Values from experiment

By experiment, one obtains for CuGaSe2 a bulk modulus of 71 GPa.